Values from experiment

compound, source, ferroelectric Curie temperature [°C]
"PbIn0.18Mg0.1Nb0.38Ti0.34O3 (ceramic, textured)", experimental, 225
Pb0.975Sr0.02K0.005(Zr0.53Ti0.47)0.985Nb0.015O3 (ceramic), experimental, 348
"BaTiO3 (ceramic, dry-route powder)", experimental, 124
"Bi0.5Pb0.5Sc0.25Fe0.25Ti0.5O3 (perovskite, approximate)", experimental, 425
"Bi0.34Pb0.66Sc0.34Ti0.66O3 (ceramic, perovskite, Mn-modified)", experimental, 468
"PbTiO3 (tetragonal perovskite, tetragonal to cubic transition on heating)", experimental, 490
"Bi0.34Pb0.66Sc0.34Ti0.66O3 (tetragonal perovskite, approximate, at 10 and 100 kHz)", experimental, 460
"Na0.52K0.4375Li0.0425Nb0.9175Sb0.04Ta0.0425O3 (ceramic, perovskite)", experimental, 337
Ba0.88Pb0.08Ca0.04TiO3 (ceramic), experimental, 160
"(K0.5Na0.5NbO3)0.97(CaTiO3)0.03 (ceramic, 98% dense, morphotropic phase boundary composition)", experimental, 333
"(K0.48Na0.52)0.96Li0.04Nb0.85Ta0.15O3 (ceramic, tetragonal to cubic, sintered at 1120 C)", experimental, 354
"Na0.5K0.5NbO3 (ceramic, Li-free end member of Li-substituted series)", experimental, 435
KBa2Nb5O15 (tungsten bronze type), experimental, 373
"Ba0.99Ho0.01Ti0.99Ho0.01O3 (ceramic, nominal composition, Ho on both Ba and Ti sites)", experimental, 128
"BaTiO3 (perovskite, cubic to tetragonal on cooling)", experimental, 120
"Pb0.9Sn0.1Ti0.95Mn0.05O3 (ceramic, tetragonal perovskite, nominal composition, >95% dense)", experimental, 440